Laboratory data

Task: give the experimental result for ZnS (transparent region).
Answer: refractive index 2.26